{"formula": "Pa (α, body-centred tetragonal)", "source": "experimental", "unit cell": "a = 3.931 Å, c = 3.236 Å"}
{"formula": "Na0.59WO3 (powder, Na content inferred from lattice constant calibration curve)", "source": "experimental", "unit cell": "a = 3.833 Å"}
{"formula": "Y6Mn23H25 (Fm-3m, Th6Mn23 type)", "source": "experimental", "unit cell": "a = 12.842 Å"}
{"formula": "LaNiBN (tetragonal)", "source": "experimental", "unit cell": "a = 3.727 Å"}
{"formula": "Gd3Ga5O12 (Ia-3d, garnet, flux grown)", "source": "experimental", "unit cell": "a = 12.376 Å"}
{"formula": "CdSiO3 (monoclinic)", "source": "experimental", "unit cell": "a = 6.946 Å, c = 15.07 Å"}
{"formula": "(ZrO2)0.98(Y2O3)0.02 (P42/nmc, tetragonal, fluorite-type non-primitive cell, 298 K)", "source": "experimental", "unit cell": "a = 5.101 Å"}
{"formula": "CsAlSi2O6 (pollucite, cubic)", "source": "experimental", "unit cell": "a = 13.77 Å"}